When FePd (P4/mmm, L1_0, chemically ordered) is measured, the magnetic order is ferromagnetic.

Researchers measured Er2Co7B3 and found that its magnetic order is ferrimagnetic.

When YBa2(Cu0.91Fe0.09)3O6.1 (powder, tetragonal, quenched, nonsuperconducting) is measured, the magnetic order is antiferromagnetic.

When CeCuGa3 is measured, the magnetic order is antiferromagnetic.

When Na2NiAlF7 (weberite) is measured, the magnetic order is antiferromagnetic.

Researchers measured CeAl2 (Fd-3m, cubic Laves, incommensurate sinusoidally modulated) and found that its magnetic order is antiferromagnetic.

When La0.7Sr0.2K0.1MnO3 is measured, the magnetic order is ferromagnetic.

When Sm4Bi3 is measured, the magnetic order is antiferromagnetic.

Researchers measured TmCu6Al6 (I4/mmm, ThMn12 type) and found that its magnetic order is antiferromagnetic.

Researchers measured Tm (4.2 K) and found that its magnetic order is ferrimagnetic.

Researchers measured NdS (Fm-3m, cubic) and found that its magnetic order is antiferromagnetic.

When TbIr2Si2 (I4/mmm, ThCr2Si2 type) is measured, the magnetic order is antiferromagnetic.

Researchers measured Nd0.45Sr0.55MnO3 (layered antiferromagnet) and found that its magnetic order is antiferromagnetic.

Researchers measured La0.9Bi0.1MnO3 and found that its magnetic order is ferromagnetic.

Researchers measured Cr (incommensurate) and found that its magnetic order is antiferromagnetic.

Researchers measured EuTi0.98Cr0.02O3 and found that its magnetic order is ferromagnetic.